BN (cubic, 298 K) was studied experimentally, and its zone-centre LO phonon equals 1306 cm⁻¹.